Measurements on Ge (deep level of multiply occupiable impurity, for Fe) yield a defect level above the valence band of 0.34 eV.
By experiment, one obtains for Si (acceptor, 2.00e17 cm-3 B, for B) a defect level above the valence band of 0.043 eV.
Measurements on InSb (acceptor, for Mg) yield a defect level above the valence band of 0.0099 eV.
Measurements on GaAs (double donor, As on Ga site, lower level, from surface Fermi-level pinning, for As antisite) yield a defect level above the valence band of 0.5 eV.
By experiment, one obtains for SiC (P63mc, 4H, acceptor, laser-doped, for B) a defect level above the valence band of 0.29 eV.
By experiment, one obtains for Si (substitutional, donor, mean of several studies, for Au) a defect level above the valence band of 0.34 eV.
By experiment, one obtains for Si (acceptor, low impurity concentration, for B) a defect level above the valence band of 0.045 eV.
By experiment, one obtains for InP (Cu- ion, for Cu) a defect level above the valence band of 0.33 eV.
Measurements on GaAs (double donor, D+/D0 transition, for As antisite (As on Ga site)) yield a defect level above the valence band of 0.75 eV.
By experiment, one obtains for CdS (acceptor, for Cu) a defect level above the valence band of 1 eV.